SiO2 (amorphous, film, deposited from TEOS) | experimental | density 2200 kg/m³
LiNbO3 (trigonal 3m) | experimental | density 4700 kg/m³
UO2 (ceramic, bulk ceramic sample) | experimental | density 10860 kg/m³
MgBr2 (298 K) | experimental | density 3720 kg/m³
NH4SCN (293 K) | experimental | density 1300 kg/m³
PbFe12O19 (P63/mmc, magnetoplumbite) | experimental | density 5517 kg/m³
FeNH4(SO4)2(H2O)12 | experimental | density 1713 kg/m³
Si (cubic) | experimental | density 2329 kg/m³
TiCl3 (298 K) | experimental | density 2640 kg/m³
Ni (1400 K) | experimental | density 8410 kg/m³
Mg6Cr2(OH)16(CO3)(H2O)4 (barbertonite, hexagonal) | experimental | density 2100 kg/m³
CdSe | experimental | density 5760 kg/m³
C0.4H0.6 (amorphous, film, a-C:H, rf-PECVD) | experimental | density 1490 kg/m³
LiBr (298 K) | experimental | density 3464 kg/m³
RuO2 (P42/mnm, tetragonal) | experimental | density 7200 kg/m³
Be (representative value) | experimental | density 1840 kg/m³
Fe2O3 (powder, γ) | experimental | density 4900 kg/m³
SiO2 (quartz, typical approximate value) | experimental | density 2700 kg/m³
H (solid, 6.35 K) | experimental | density 89 kg/m³
Nb3Sn | experimental | density 8950 kg/m³
Ca0.18Zr0.82O1.82 (cubic, 9 wt% CaO) | experimental | density 5680 kg/m³
La (polycrystal, 400 K) | experimental | density 6180 kg/m³
Fe (1073 K) | experimental | density 7622 kg/m³
C0.65H0.35 (amorphous, film, a-C:H, ion beam sputtered in 88% H2) | experimental | density 1530 kg/m³
ThO2 (1000 K) | experimental | density 9810 kg/m³
La2S3 | experimental | density 5000 kg/m³
Sn (273 K) | experimental | density 7230 kg/m³
BaB6 (Pm-3m, CaB6 type) | experimental | density 4350 kg/m³
Ag (>99% purity) | experimental | density 10490 kg/m³
Ca4Al2O6Cl2(H2O)10 (α, AFm, monoclinic) | experimental | density 2065 kg/m³
Be (298 K) | experimental | density 1855 kg/m³
Dy2(WO4)3 (C2/c) | experimental | density 7690 kg/m³